Laboratory data

Nb2O5 (M, β-monoclinic) by measurement -> unit cell a = 22.1 Å
PrCrO4 (powder) by measurement -> unit cell a = 6.98 Å, b = 7.16 Å, c = 6.63 Å
SiO2 (P41212, keatite) by measurement -> unit cell a = 7.46 Å, c = 8.6 Å
Al4Si2N4O4 (β) by measurement -> unit cell c = 3 Å
Mg2SiO4 (forsterite) by measurement -> unit cell a = 4.77 Å, b = 10.26 Å, c = 5.99 Å
K2Sn2S5 (monoclinic) by measurement -> unit cell a = 11.1 Å, b = 7.82 Å, c = 11.54 Å
USi (orthorhombic) by measurement -> unit cell a = 5.65 Å, b = 7.65 Å, c = 3.9 Å
ZnO (P63mc, film, wurtzite, Al-doped, on Al2O3, deposited at 500 C, 300 K) by measurement -> unit cell c = 5.19 Å
Ba5(PO4)3OH (apatite) by measurement -> unit cell a = 10.19 Å, c = 7.7 Å
SiC (alpha, wurtzite, 300 K) by measurement -> unit cell a = 3.08 Å
NaBe(OH)Si3O7 (epididymite) by measurement -> unit cell a = 12.63 Å, b = 7.32 Å, c = 13.58 Å
VNb3Se6 (P63/mmc, powder, Co1/4NbSe2 type) by measurement -> unit cell c = 12.67 Å
Mn2SnS4 (orthorhombic) by measurement -> unit cell a = 7.4 Å
Y0.95Tb0.05Ta0.4Nb0.6O4 (powder, M monoclinic (fergusonite)) by measurement -> unit cell a = 7.66 Å, b = 10.94 Å, c = 5.32 Å
Ba0.64Mn5O10(H2O)1.36 (psilomelane, traces of other metals substitute Mn) by measurement -> unit cell a = 9.56 Å, b = 2.88 Å, c = 13.85 Å
BaCO3 (witherite) by measurement -> unit cell a = 5.31 Å, b = 8.9 Å, c = 6.43 Å
Cs2Hg3Sn2S8 (triclinic) by measurement -> unit cell a = 7.88 Å, b = 9.16 Å, c = 6.8 Å
Mg2SiO4 (forsterite, olivine type) by measurement -> unit cell a = 10.2 Å, b = 5.98 Å, c = 4.76 Å
Na3Au(S2O3)2(H2O)2 (monoclinic) by measurement -> unit cell a = 18.22 Å, b = 11.37 Å, c = 5.46 Å
Sr14Cu24O41 (chain-ladder composite, orthorhombic, ladder subsystem of composite crystal) by measurement -> unit cell c = 3.93 Å
Ti4Ni4Si7 (I4/mmm, powder, Zr4Co4Ge7 type) by measurement -> unit cell a = 12.52 Å, c = 4.93 Å
SbTeI (orthorhombic) by measurement -> unit cell a = 9.18 Å, b = 10.8 Å, c = 4.23 Å
NaSm9(SiO4)6O2 (P63/m, powder, apatite) by measurement -> unit cell a = 9.47 Å, c = 6.94 Å
Ba6C60 (Im-3, bcc) by measurement -> unit cell a = 11.17 Å